Values from experiment

Si3N4 (ceramic, unreinforced matrix) was studied experimentally, and its Young's modulus equals 275 GPa.